Experiments find that Na2SiO3 (at 589 nm, middle principal value) has a refractive index of 1.5.
Experiment gives Co3(PO4)2(H2O)8 (at 589 nm, greatest principal value) a refractive index of 1.631.
Experiment gives HgS (extrapolated to infinite wavelength) a refractive index of 2.512.
Experiments find that BeAl2O4 (at 589 nm, chrysoberyl, alexandrite variety, greatest principal value) has a refractive index of 1.755.
Experiment gives Mn2(AsO4)(OH) (P21/c, at 589 nm, sarkinite, natural mineral, greatest principal value) a refractive index of 1.809.
Experiments find that KClO3 (at 589 nm, monoclinic, middle principal value, 298 K) has a refractive index of 1.517.
Experiments find that TiO2 (film, at 632.8 nm, e-beam evaporated, substoichiometric, mainly polycrystalline beta-TiO2 with some amorphous phase) has a refractive index of 2.167.
Experiment gives LiAlSi4O10 (at 589 nm, petalite, greatest principal value, 298 K) a refractive index of 1.516.
Experiment gives Na2Mg6Si8O22F2 (at 589 nm, NaMg-fluorrichterite (amphibole), least principal value) a refractive index of 1.577.
Experiments find that Si (amorphous, film, at 1000 nm, hydrogenated a-Si:H, about 17% H, plasma deposited at 60 kHz) has a refractive index of 3.55.
Experiments find that CsF (extrapolated to infinite wavelength, coordination number 6) has a refractive index of 1.469.
Experiments find that LiNbO3 (at 589 nm, trigonal, in the basal plane) has a refractive index of 2.29.
Experiment gives S (at 589 nm, sulfur (biaxial mineral), middle principal value) a refractive index of 2.037.
Experiment gives Zn2(SeO3)Cl2 (Pccn, at 589 nm, sophiite, least principal value) a refractive index of 1.709.
Experiments find that Cr2O3 (film, at 8000 nm, e-beam evaporated) has a refractive index of 2.1.
Experiment gives LiNaSO4 (at 589 nm, hexagonal, in the basal plane) a refractive index of 1.49.
Experiment gives Ca3Al2(SiO4)3 (Ia-3d, at 589 nm, garnet, natural hessonite with Fe and Mn, average) a refractive index of 1.74.
Experiment gives As8S9 (C2/c, at 589 nm, alacranite, least principal value) a refractive index of 2.39.
Experiment gives GaP (at 600 nm, 300 K) a refractive index of 3.3524.
Experiment gives ZnS (F-43m, at 700 nm, β, 298 K) a refractive index of 2.3333.
Experiment gives Al2SiO5 (at 589 nm, andalusite, natural gem, least principal value) a refractive index of 1.634.
Experiment gives Rb2Cd(SO4)2(H2O)6 (at 589 nm, Tutton's salt, least principal value) a refractive index of 1.4798.
Experiment gives HfO2 (at 589 nm, greatest principal value) a refractive index of 2.2.
Experiments find that KGd(WO4)2 (C2/c, at 1180 nm, monoclinic, greatest principal value) has a refractive index of 2.026.